- K5Sm(SO4)4 (at 591 nm, least principal value): refractive index (measured) 1.552
- CaCl2(H2O)6 (P321, at 589 nm, along c): refractive index (measured) 1.4949